[lab-measured] Dy (α′, mean of cooling and warming values): Curie temperature = 90.5 K
[lab-measured] Fe3GeTe2 (monolayer, approximate): Curie temperature = 15 K
[lab-measured] Cs2CuCl4(H2O)2: Curie temperature = 0.76 K
[lab-measured] SrFe7.6Al4.4O19: Curie temperature = 468 K
[lab-measured] Gd1.14Fe4B4: Curie temperature = 20 K
[lab-measured] Sm0.55Sr0.45MnO3 (ferromagnetic clusters, in 100 Oe, oxygen-annealed): Curie temperature = 134 K
[lab-measured] PrFe2 (polycrystal, cubic, in 5000 Oe): Curie temperature = 543 K
[lab-measured] NdCuAl (Fe2P type): Curie temperature = 25 K
[lab-measured] Cu0.35Mn0.65Fe2O4 (oxygen-treated): Curie temperature = 608 K
[lab-measured] YFe0.6Mn0.4O3 (weak ferromagnet (canted antiferromagnet)): Curie temperature = 375 K
[lab-measured] Fe0.8786Si0.1214 (6.5 wt% Si silicon steel): Curie temperature = 973 K
[lab-measured] Ni0.802Pt0.198 (polycrystal, annealed at 1273 K, slowly cooled; magnetic transition point): Curie temperature = 458 K
[lab-measured] YFe6Al6 (I4/mmm, ThMn12 type): Curie temperature = 330 K
[lab-measured] LiHoF4 (zero field): Curie temperature = 1.53 K
[lab-measured] MnFe2O4 (Fd-3m, spinel): Curie temperature = 570 K
[lab-measured] Gd0.1Er0.9Al2: Curie temperature = 33 K